Values from experiment

[experimental] CdS (hexagonal, direct, ellipsometry, 300 K): band gap = 2.48 eV